Experimental results

Al by measurement -> volume thermal expansion coefficient 77 10⁻⁶/K
MgO (Fm-3m, polycrystal, periclase, 307.6 K) by measurement -> volume thermal expansion coefficient 31.8 10⁻⁶/K
Na0.78K0.22AlSiO4 (nepheline, 300 K) by measurement -> volume thermal expansion coefficient 31.3 10⁻⁶/K
I (283 to 313 K) by measurement -> volume thermal expansion coefficient 264 10⁻⁶/K